Experimental results

In the laboratory, Al (commercial-purity aluminium, 293 to 473 K) shows a linear thermal expansion coefficient of 25 10⁻⁶/K.
According to lab measurements, BN (F-43m, cubic (zincblende), 200 K) has a linear thermal expansion coefficient of 0.5 10⁻⁶/K.